Experimental results

Experiment gives H2SeO4 a melting point of 56 °C.